{"formula": "Fe", "source": "lab-measured", "heat capacity [J/(mol K)]": 26.3}